Experimental results

When Dy (P63/mmc, hcp, 298 K) is measured, the unit cell is a = 3.59 Å, c = 5.65 Å. When LiOH (P4/nmm, PH4I type (B10)) is measured, the unit cell is a = 3.55 Å, c = 4.33 Å. When Co (P63/mmc, hcp, along a) is measured, the unit cell is a = 2.51 Å. Researchers measured Ca2YF7 (Fm-3m, fluorite type (C1), solid solution 66CaF2-33YF3) and found that its unit cell is a = 5.54 Å. Researchers measured CsTiBr3 (hexagonal) and found that its unit cell is a = 7.64 Å, c = 6.16 Å. Researchers measured CdP2 (β, tetragonal, 300 K) and found that its unit cell is a = 5.29 Å. Researchers measured SrRu4Sb12 (Im-3, filled skutterudite) and found that its unit cell is a = 9.29 Å. When Tl3W2Cl9 is measured, the unit cell is a = 7.15 Å, c = 16.33 Å.